Experimental results

## MgCl2(H2O)6 (298 K)
Measured results
formation enthalpy: -2499.6 kJ/mol

## HgCl2
Measured results
formation enthalpy: -224.4 kJ/mol

## SrCO3 (298 K)
Measured results
formation enthalpy: -1168 kJ/mol

## Ca3(PO4)2 (β (low whitlockite), 298 K)
Measured results
formation enthalpy: -4120.8 kJ/mol

## TiO2 (I41/amd, anatase, 298 K)
Measured results
formation enthalpy: -935 kJ/mol

## Ta2O5 (298 K)
Measured results
formation enthalpy: -2100 kJ/mol

## Ca2Al2SiO7 (gehlenite, 298 K)
Measured results
formation enthalpy: -3986 kJ/mol

## K3AlF6 (tetragonal, 298 K)
Measured results
formation enthalpy: -3326.3 kJ/mol